Reported measurements

formula & method & density [g/cm³] \\
\hline
CaF2 (fluorite, specific gravity) & experiment & 3.18 \\
K4MnCl6 (293 K) & experiment & 2.312 \\
SiO2 (amorphous, fused silica, true density, 99.5% SiO2) & experiment & 2.2 \\
C (diamond, marker matched to heavy liquid) & experiment & 3.52 \\
Zr2AlC (P63/mmc, theoretical density from lattice parameters) & experiment & 5.3 \\
Mg2P2O7 (monoclinic) & experiment & 3.06 \\
Al2O3 (α, white fused alumina abrasive) & experiment & 3.98 \\
FeP & experiment & 6.187 \\
Ag8GeTe6 (directly measured density, 298 K) & experiment & 7.22 \\
La3Ta0.5Ga5.3Al0.2O14 (langasite type, 298 K) & experiment & 6.07 \\
Zr4Si (P63/mmc, D0_19) & experiment & 6.04 \\
CaSO4 (Cmcm, anhydrite, calculated from X-ray cell) & experiment & 2.953 \\
AlBe(OH)SiO4 (euclase) & experiment & 3.116 \\
Zr(IO3)4 (P4/n) & experiment & 5.01 \\
U (Cmcm, α, 123 K) & experiment & 19.21 \\
NiAl (cubic, theoretical density) & experiment & 5.9 \\
HgSe (298 K) & experiment & 8.26 \\
CuAl2O4 (Fd-3m, spinel) & experiment & 4.55 \\
Ag (specific gravity relative to water) & experiment & 10.43 \\
W2C (hcp) & experiment & 17.2 \\
Al2O3 (corundum, sapphire, natural and synthetic, specific gravity) & experiment & 4 \\
ZnS (F-43m, sphalerite, 293 K) & experiment & 4.102 \\
PtS & experiment & 10.25 \\
NaAl(SiO3)2 (C2/c, polycrystal, jadeite, average specific gravity of natural gem material) & experiment & 3.34 \\
BaCO3 (cubic, 1348 K) & experiment & 3.889 \\
Ba(Ca0.5Os0.5)O3 (perovskite-type) & experiment & 6.825 \\
ZnO (specific gravity) & experiment & 5.63 \\
Cu (native copper) & experiment & 8.9 \\
SN (polymeric (SN)x) & experiment & 2.19 \\
CuSO4(H2O)5 (chalcanthite) & experiment & 2.21 \\
Cu2(AsO4)(OH) (Pnnm, olivenite, calculated from X-ray cell) & experiment & 4.45 \\
KMnCrF6 (tetragonal) & experiment & 3.43 \\